Measured properties

Task: give the experimental result for Fe0.88Si0.12 (Fe with 1 or 2 Si nearest neighbours, unresolved, for Fe).
Answer: hyperfine field 28.64 T

Task: give the experimental result for Y2Co17 (rhombohedral, for Y, 4.2 K).
Answer: hyperfine field 8.9 T

Task: give the experimental result for Fe2O3 (powder, ε, orthorhombic, Fe1 and Fe2 sites, for Fe, 298 K).
Answer: hyperfine field 44.7 T

Task: give the experimental result for Y2Fe14B (8j2 site, for Fe, 4.2 K).
Answer: hyperfine field 38.1 T

Q: What hyperfine field has been measured for Fe2O3 (maghemite, tetrahedral A site, well crystallized, for Fe, 298 K)?
A: 49.9 T.

Task: give the experimental result for FeOOH (β, for Fe, 80 K).
Answer: hyperfine field 48.5 T

Q: What hyperfine field has been measured for DyCrO4 (powder, for Dy, 5 K)?
A: 555 T.

Task: give the experimental result for Fe0.795Ga0.205 (disordered bcc, average, lower-field of two sites, for Fe).
Answer: hyperfine field 28.5 T

Task: give the experimental result for Fe2.875Cr0.125Al0.5Si0.5 (Fe with 4 Fe nearest neighbours (A,C site), for Fe, 298 K).
Answer: hyperfine field 20.32 T

Q: What hyperfine field has been measured for EuFe1.8Ni0.2As2 (Fe nonmagnetic, probably transferred from Eu sublattice, for Fe, 4.2 K)?
A: 1.4 T.

Task: give the experimental result for Gd2Fe14B (8j2 site, for Fe, 298 K).
Answer: hyperfine field 36 T

Q: What hyperfine field has been measured for BiFeO3 (rhombohedrally distorted perovskite, bulk, sextet 1 of two-sextet fit, for Fe, 298 K)?
A: 49.8 T.